## KNO3 (Pnma, at 589 nm, α, orthorhombic, G0_2, greatest principal value)
Experimental results
refractive index: 1.5

## MgCO3(H2O)3 (at 589 nm, nesquehonite, greatest principal value)
Experimental results
refractive index: 1.5